{"formula": "Mn (Fm-3m, fcc, 1373 K)", "source": "experimental", "unit cell": "a = 3.868 Å"}
{"formula": "HgBa2Ca4Cu5O12 (Hg-1245, oxygen-doped, O12+delta)", "source": "experimental", "unit cell": "a = 3.85 Å, c = 22.126 Å"}
{"formula": "Na2ZrSi3O9(H2O)2", "source": "experimental", "unit cell": "a = 7.41 Å, c = 10.07 Å"}
{"formula": "Cr3Si (Pm-3n, A15)", "source": "experimental", "unit cell": "a = 4.556 Å"}
{"formula": "Be2(OH)BO3 (hambergite)", "source": "experimental", "unit cell": "a = 9.755 Å, b = 12.202 Å, c = 4.426 Å"}
{"formula": "In2Mo15Se19 (R-3c, In2Mo15Se19 type)", "source": "experimental", "unit cell": "a = 9.688 Å, c = 58.1 Å"}
{"formula": "Bi0.6667Cu3Ti4O12 (Im-3, nominal composition)", "source": "experimental", "unit cell": "a = 7.413 Å"}
{"formula": "Nb3Bi (Pm-3n, β-W type, phase formed at 32 kbar and 900 °C)", "source": "experimental", "unit cell": "a = 5.32 Å"}
{"formula": "Al1.65Mn0.35SiO5 (andalusite, synthetic)", "source": "experimental", "unit cell": "a = 7.914 Å, b = 7.926 Å, c = 5.604 Å"}
{"formula": "Pa (β, bcc, 1459 K)", "source": "experimental", "unit cell": "a = 3.81 Å"}
{"formula": "Al2(PO4)F2(OH)(H2O)7 (fluellite)", "source": "experimental", "unit cell": "b = 21.18 Å, c = 8.54 Å"}
{"formula": "KNa2CeSi8O19(H2O)5 (AV-5)", "source": "experimental", "unit cell": "a = 9.579 Å, b = 24.053 Å, c = 9.695 Å"}
{"formula": "RhTaO4 (P42/mnm, rutile type)", "source": "experimental", "unit cell": "a = 4.696 Å, c = 3.028 Å"}
{"formula": "LiPd2Tl (I4/mmm, ternary variant of Al3Ti type)", "source": "experimental", "unit cell": "a = 4.137 Å, c = 7.318 Å"}
{"formula": "Mn3Sn (P63/mmc, Ni3Sn (D0_19) type, single-phase alloy near 21.4 at.% Sn)", "source": "experimental", "unit cell": "a = 5.66 Å, c = 4.52 Å"}
{"formula": "Gd3Co11B4 (P6/mmm, Ce3Co11B4 type, 298 K)", "source": "experimental", "unit cell": "a = 5.079 Å"}